Experimental results

compound, source, magnetic order
Ce (hcp), experimental, antiferromagnetic
Ba2Co2Fe12O22 (Y-type hexagonal ferrite), experimental, ferrimagnetic
"CePdSn (Pnma, TiNiSi type)", experimental, antiferromagnetic
ZrZn2 (very weak itinerant), experimental, ferromagnetic